Fe (film, second layer and deeper of 21-monolayer Fe(110) on W(110), for Fe) by measurement -> hyperfine field 33 T
BaFeO3 (Pm-3m, cubic perovskite, for Fe, 4 K) by measurement -> hyperfine field 29.1 T
Fe (dilute impurity in iron host, for V) by measurement -> hyperfine field 8.7 T
Fe75Ge20Nb5 (powder, bcc, approximate average over field distribution, nominal composition, as-milled nanocrystalline, for Fe, 298 K) by measurement -> hyperfine field 27 T
TbMn6Sn5.4Ga0.6 (Sn-2c site, moments along c, for Sn, 167 K) by measurement -> hyperfine field 28.4 T
Nd5Fe2B6 (rhombohedral, 6c site, for Fe, 5 K) by measurement -> hyperfine field 2.4 T
Dy3Fe27.4Cr1.6 (Fe site type 5, for Fe, 4.2 K) by measurement -> hyperfine field 20.6 T
Li0.39Zn0.2Ni0.02Fe2.39O4 (Fd-3m, spinel, octahedral B site, for Fe) by measurement -> hyperfine field 40.8 T